Pb (for Ag) | experimental | diffusion prefactor D0 0.046 cm²/s